Fe (welded) | experimental | Young's modulus 210 GPa
ZrBe13 (293 K) | experimental | Young's modulus 289 GPa
Al2O3 (α) | experimental | Young's modulus 393 GPa
LiYF4 | experimental | Young's modulus 75 GPa
Pt (low-temperature limit) | experimental | Young's modulus 183.54 GPa
C (graphite, along c) | experimental | Young's modulus 35.5 GPa
BaSO4 (barite, along b) | experimental | Young's modulus 53 GPa
Al2O3 (ceramic, technical ceramic, density 3.7 g/cm3) | experimental | Young's modulus 300 GPa
B4C (whisker, tensile along whisker axis) | experimental | Young's modulus 483 GPa
Cu (polycrystal, cold-rolled and recrystallised textured sheet, along 90 deg to rolling direction) | experimental | Young's modulus 65.2 GPa
U (orthorhombic) | experimental | Young's modulus 186 GPa
Ta (body-centered cubic, 773 K) | experimental | Young's modulus 172 GPa
SiC (1073 K) | experimental | Young's modulus 371.18 GPa
Ta2O5 (amorphous, film) | experimental | Young's modulus 140 GPa
SiC (F-43m, polycrystal, 3C, CVD, commercial PureSiC grade, 298 K) | experimental | Young's modulus 434 GPa
BN (ceramic, hexagonal, hot-pressed, anisotropic, perpendicular direction, 573 K) | experimental | Young's modulus 23.9 GPa